Al2O3 (ceramic, commercial sintered alumina, >99.5 wt% Al2O3, 293 to 373 K) | lab-measured | linear thermal expansion coefficient 5.4 10⁻⁶/K
TiC | lab-measured | linear thermal expansion coefficient 6.52 10⁻⁶/K
CaO (ceramic, average) | lab-measured | linear thermal expansion coefficient 14 10⁻⁶/K
Ag (293 K) | lab-measured | linear thermal expansion coefficient 18.9 10⁻⁶/K
BaZr4P6O24 (average coefficient, along c) | lab-measured | linear thermal expansion coefficient -1 10⁻⁶/K
PdTe2 (P-3m1, Cd(OH)2 (C6) type, along a, 293 to 847 K) | lab-measured | linear thermal expansion coefficient 12 10⁻⁶/K
WSi2 | lab-measured | linear thermal expansion coefficient 7 10⁻⁶/K
Al2O3 (ruby, ruby, about 0.05 wt% Cr2O3, along c, 298 K) | lab-measured | linear thermal expansion coefficient 6.7 10⁻⁶/K
Be (298 to 1273 K) | lab-measured | linear thermal expansion coefficient 18.5 10⁻⁶/K
Mg0.8Fe0.2SiO3 (bronzite, along b, 298 to 1273 K) | lab-measured | linear thermal expansion coefficient 14.5 10⁻⁶/K
SiC (P63mc, 6H, in the basal plane, 300 to 1350 K) | lab-measured | linear thermal expansion coefficient 4.5 10⁻⁶/K
Al2O3 (673 K) | lab-measured | linear thermal expansion coefficient 7.33 10⁻⁶/K
Fe (173 to 273 K) | lab-measured | linear thermal expansion coefficient 10.4 10⁻⁶/K
NbB2 (along a, 300 to 1000 K) | lab-measured | linear thermal expansion coefficient 5.51 10⁻⁶/K
Ce2(SO4)3(H2O)9 (P63/m, in the basal plane, 273 to 308 K) | lab-measured | linear thermal expansion coefficient 21.81 10⁻⁶/K
SmS (300 K) | lab-measured | linear thermal expansion coefficient 11.8 10⁻⁶/K